Values from experiment

Q: What melting point has been measured for Ne (Fm-3m, fcc)?
A: 24.48 K.

Task: give the experimental result for BaO.
Answer: melting point 2245 K

Task: give the experimental result for Pd5B2 (C2/c, Mn5C2 type, congruent).
Answer: melting point 1388 K

Q: What melting point has been measured for BaF2?
A: 1641 K.